Values from experiment

formula & method & unit cell \\
\hline
SmBaSrCu3O6.9 (tetragonal, oxygen content approximate) & experiment & c = 11.6 Å \\
CuNaPO4 (β) & experiment & a = 6.94 Å, b = 8.85 Å, c = 5.01 Å \\
BaHgSnS4 (β, orthorhombic, a and b axes interchanged setting) & experiment & a = 10.8 Å, b = 10.84 Å \\
LiCoO2 (R-3m, powder, layered α-NaFeO2 type, annealed at 800 °C) & experiment & c = 14.03 Å \\
(NH4)2WS4 & experiment & a = 9.62 Å, b = 12.4 Å, c = 7.05 Å \\
FeGa2O4 (Fd-3m, spinel) & experiment & a = 8.38 Å \\
Cu3HoS3 (P-3, trigonal) & experiment & a = 3.88 Å, c = 6.35 Å \\
Al13Si5O20ClF2(OH)16 (F-43m, zunyite) & experiment & a = 13.87 Å \\